Experiments find that Al2O3 (given as specific gravity) has a density of 3.98 g/cm³. Experiments find that Mg3Al2Si3O12 (Ia-3d, pyrope, garnet, 298 K) has a density of 3.567 g/cm³. Experiments find that P (γ) has a density of 2.22 g/cm³. Experiments find that Ti2PbC (P63/mmc, theoretical density from lattice parameters) has a density of 8.55 g/cm³. Experiment gives Tl4SiSe4 (X-ray density) a density of 7.41 g/cm³. Experiments find that KAlSi3O8 (orthoclase, specific gravity) has a density of 2.56 g/cm³. Experiments find that UGeS (tetragonal, X-ray density) has a density of 9.43 g/cm³. Experiment gives Pb2O(OH)2 a density of 7.59 g/cm³. Experiment gives Sm2Si2O7 (type A (tetragonal)) a density of 5.7 g/cm³. Experiment gives LiGeTe2 (triclinic, X-ray density) a density of 4.9 g/cm³. Experiment gives SiO2 (amorphous, at 273 or 293 K) a density of 2.21 g/cm³. Experiment gives Co3(AsO4)2(H2O)8 (C2/m, erythrite, specific gravity) a density of 3.06 g/cm³. Experiment gives Cs2Al2Si4O12(H2O) (pollucite) a density of 2.9 g/cm³. Experiment gives RhGe (calculated from X-ray cell) a density of 9.7 g/cm³. Experiments find that AlPO4 (288 to 298 K) has a density of 2.59 g/cm³. Experiments find that Zn(CN)2 has a density of 1.9 g/cm³.